The bandgap is 0.65 eV for palladium diphosphide, 0 eV for La3Pd4Ge4, 0 eV for Pd5Te, 0 eV for BiPd2, 0.2 eV for palladium(II) selenide and 0 eV for Pd0.5Co0.5.